As measured, SiO2 (rounded value) is found to have a melting point of 1700 °C. As measured, TiC (approximate) is found to have a melting point of 3200 °C. As measured, Pt0.9Ir0.1 is found to have a melting point of 1790 °C. CrSi2 (hexagonal, approximate) was studied experimentally, and its melting point equals 1550 °C. Zr was studied experimentally, and its melting point equals 1860 °C. As measured, SnTe is found to have a melting point of 805 °C. As measured, Sb2S3 is found to have a melting point of 540 °C. As measured, Tl2MoO4 is found to have a melting point of 645 °C.